Experiment gives MgCO3 (magnesite) a birefringence of 0.208.
Experiment gives CaAl2Si4O12(H2O)4 (at 589 nm, laumontite) a birefringence of 0.012.
Experiment gives (NH4)2Fe(SO4)2(H2O)6 (at 589 nm, monoclinic Tutton's salt) a birefringence of 0.0119.
Experiment gives PbCrO4 (crocoite) a birefringence of 0.37.
Experiment gives ZrSiO4 (at 589 nm, zircon) a birefringence of 0.058.
Experiments find that CsTiOAsO4 (at 1064 nm, nz - nx, 298 K) has a birefringence of 0.07.
Experiment gives LiTaO3 (at 632.8 nm) a birefringence of 0.002.
Experiments find that BeAl2O4 (chrysoberyl, approximate) has a birefringence of 0.009.
Experiments find that NaAlSiO4 (at 589 nm, nepheline) has a birefringence of 0.005.
Experiments find that Be3Al2Si6O18 (P6/mcc, at 589 nm, beryl, natural deep blue aquamarine) has a birefringence of 0.007.
Experiment gives Al2Si2O5(OH)4 (at 589 nm, kaolinite) a birefringence of 0.005.
Experiment gives Be3Al2Si6O18 (beryl) a birefringence of 0.01.
Experiments find that KAlSi3O8 (at 589 nm, orthoclase, yellow variety, contains iron) has a birefringence of 0.005.
Experiment gives CaCO3 (R-3c, calcite) a birefringence of 0.17195.
Experiments find that CaTh(PO4)2 (P21/c, at 589 nm, brabantite, monazite type, natural mineral, partially metamict) has a birefringence of 0.05.
Experiment gives TiO2 (Pbca, at 589 nm, brookite) a birefringence of 0.108.
Experiment gives TeO2 (Pbca, at 671 nm, tellurite) a birefringence of 0.35.
Experiment gives Ca2B14O23(H2O)8 (at 589 nm, ginorite) a birefringence of 0.06.
Experiment gives K2MgSi5O12 (at 589 nm) a birefringence of 0.002.
Experiments find that BeAlSiO4(OH) (at 589 nm, euclase) has a birefringence of 0.019.
Experiment gives SiO2 (at 589 nm, quartz (rock crystal), trigonal) a birefringence of 0.009.
Experiment gives MgSO4(H2O) (at 589 nm, kieserite) a birefringence of 0.064.
Experiments find that S (at 589 nm, rhombic) has a birefringence of 0.29.
Experiments find that CaSiO3 (at 589 nm, wollastonite (β, low-temperature)) has a birefringence of 0.013.
Experiment gives Be3Al2(SiO3)6 (beryl, natural emerald, Cr impurity, Chivor) a birefringence of 0.006.
Experiments find that ZrSiO4 (I41/amd, at 589 nm, zircon, fired gem type, not low-birefringence green variety) has a birefringence of 0.059.
Experiments find that Fe3(OH)6Fe2Al(Si3AlO10)(OH)2 (chamosite) has a birefringence of 0.005.
Experiments find that SiO2 (at 589 nm, β-quartz) has a birefringence of 0.0066.
Experiments find that PbSO4 (Pnma, at 589 nm, anglesite) has a birefringence of 0.021.
Experiment gives TiO2 (P42/mnm, at 589 nm, rutile, positive uniaxial) a birefringence of 0.2871.
Experiment gives Ca3Si2O7 (at 589 nm, rankinite) a birefringence of 0.009.
Experiments find that Na3AlF6 (at 589 nm, cryolite, monoclinic) has a birefringence of 0.001.